Measured properties

## Hg4Ni (cI10)
Measured results
unit cell: a = 6.01 Å

## Nd (α-hex)
Measured results
unit cell: a = 3.659 Å, c = 11.799 Å

## KH (Fm-3m, rock salt)
Measured results
unit cell: a = 5.71 Å

## Co2HfSn (Fm-3m, powder, AlCu2Mn type)
Measured results
unit cell: a = 6.201 Å